Values from experiment

| composition | superconducting temperature [K], experimental |
|---|---|
| Ge10Rh4Y5 | 1.35 |
| Sr1.4Ba0.6CuO2F2 (K2NiF4 type, F content 2+x) | 64 |
| Ti0.5Nb0.4Ta0.1 (approximate) | 9.4 |
| V1.1Nb1.1Mo0.8Al0.5Ga0.5 (Pm-3n, A15) | 7.9 |
| OsW3 (approximate) | 3 |
| PdH | 8 |
| Bi2CaSr2Cu2O8 (Bi2122) | 85 |
| Nb0.99861O0.00139 (oxygen in solid solution) | 9.03 |
| Nb2.75SnTa0.25 (Pm-3n, A15) | 17.8 |
| ThPt2B2C (I4/mmm, LuNi2B2C type) | 6.5 |
| Tl2Ba2CaCu2O8 (Tl-2212) | 118 |
| ErBa2Cu3O7 (oxygen content approximate) | 92.5 |
| Th (approximate value) | 1.36 |
| Nb0.4Ti0.6 | 9.8 |
| Hg0.8Pb0.2Ba2Ca2Cu3O8 (film, zero resistance) | 125 |
| PbMo6S8 (Chevrel phase) | 12 |
| Nb0.39Ti0.61 (alloy given as 45 wt% Ti) | 9 |
| Mo6Se5I3 | 4.2 |
| Nb3Sn (approximate) | 18 |
| La1.76Sr0.24CuO4 | 20 |
| Ir3Th7 (P63mc, D10_2) | 1.52 |
| (Hg0.6Tl0.4)2Ba2Ca2Cu3O10 (I4/mmm, highest Tc) | 45 |
| La0.28Pt0.72 | 0.54 |
| ZrRuP (Pnma, Co2P type) | 4 |
| AgMo6S8 (Chevrel phase) | 6.96 |
| La1.76Sr0.24CuO4 (overdoped) | 20 |
| Bi2Sr2Ca2Cu3O10 (pseudo-tetragonal Bi-2223, approximate) | 110 |
| TbMo6S8 (nominal Tb content 1.0 to 1.2) | 2.05 |
| Pd2ZrIn (polycrystal, Heusler, magnetic onset at 2.5 mT) | 3 |
| TmBa2Cu3O7 (oxygen content 7-delta) | 86 |
| Hg0.9Pb0.1Ba2Ca2Cu3O8 (P4/mmm, tetragonal) | 118 |
| NbB2 (hexagonal) | 1.27 |